Experiments find that FeVO3F (P42/mnm, rutile, X-ray density) has a density of 4.65 g/cm³.